Measured properties

| compound | bond length [Å], lab-measured |
|---|---|
| NH4I (Pm-3m, CsCl type, for NH4-I) | 3.784 |